Researchers measured Pt (for Fe, 1273 to 1673 K) and found that its activation energy of diffusion is 2.52 eV.
Researchers measured Ge (approximate value, for As, 923 to 1173 K) and found that its activation energy of diffusion is 2.5 eV.
When Nb (average of experimental values, interstitial solute, for O) is measured, the activation energy of diffusion is 1.16 eV.
When Al0.66Ga0.34As (film, from diffusion depth squared over time, ZnO-SiO2 film source, for Zn) is measured, the activation energy of diffusion is 1.7 eV.
When Si (interstitial diffusion, for O, 1573 K) is measured, the activation energy of diffusion is 2.44 eV.
Researchers measured NbC0.868 (for Nb) and found that its activation energy of diffusion is 6.1 eV.
When Si (intrinsic, tracer self-diffusion, for Si, 1128 to 1448 K) is measured, the activation energy of diffusion is 4.65 eV.
When CdS (for Cu, 673 to 973 K) is measured, the activation energy of diffusion is 0.76 eV.
When Si (neutral-vacancy component, intrinsic conditions, for As) is measured, the activation energy of diffusion is 3.44 eV.
When V (bcc, low H concentration, for H, 143 to 667 K) is measured, the activation energy of diffusion is 0.045 eV.
When Si0.75Ge0.25 (for Ge, 1143 to 1498 K) is measured, the activation energy of diffusion is 4.71 eV.
Researchers measured LiNbO3 (for O, 973 K) and found that its activation energy of diffusion is 1.28 eV.
Researchers measured KAlSi3O8 (microcline, for K, 873 to 1073 K) and found that its activation energy of diffusion is 3.04 eV.
Researchers measured Fe (α, bcc, for C) and found that its activation energy of diffusion is 0.83 eV.
When GaAs (film, Si-pulse-doped layers, rapid lamp and furnace annealing, for Si) is measured, the activation energy of diffusion is 1.8 eV.
Researchers measured NaCl (for Cl, 573 to 973 K) and found that its activation energy of diffusion is 2.16 eV.
Researchers measured SiO2 (quartz, H-D exchange in OH-containing crystals, above 700 C, for H) and found that its activation energy of diffusion is 1.8213 eV.
When GaAs (for S, 1273 to 1573 K) is measured, the activation energy of diffusion is 2.6 eV.
When Ag (for Ag, 1023 to 1198 K) is measured, the activation energy of diffusion is 1.9514 eV.
Researchers measured Ge (low dopant concentration, for B) and found that its activation energy of diffusion is 4.54 eV.
Researchers measured CaF2 (for Ca) and found that its activation energy of diffusion is 3.8 eV.
When Ag (for O, 1023 to 1223 K) is measured, the activation energy of diffusion is 0.50303 eV.
When Mo (for Nb) is measured, the activation energy of diffusion is 4.6833 eV.
When Ni (for Ge, 939 to 1675 K) is measured, the activation energy of diffusion is 2.74 eV.
Researchers measured Al (wrought Al, for Si, 723 to 873 K) and found that its activation energy of diffusion is 1.36 eV.
Researchers measured Ag (at 0.75-0.99 of melting point, for Au) and found that its activation energy of diffusion is 2.06 eV.
When TaC0.98 (for C, 2473 to 3073 K) is measured, the activation energy of diffusion is 5.1473 eV.
When Ni (dilute solution, for Au, 1173 to 1373 K) is measured, the activation energy of diffusion is 2.82 eV.
Researchers measured PbS (S excess 1e18 cm-3, for S, 773 to 1023 K) and found that its activation energy of diffusion is 1.2 eV.
When Si (for Sb) is measured, the activation energy of diffusion is 4 eV.
Researchers measured Ni (dilute solute, chemical diffusion, for Mn) and found that its activation energy of diffusion is 2.902 eV.
When Ti (polycrystal, hcp, dilute limit, for H) is measured, the activation energy of diffusion is 0.54 eV.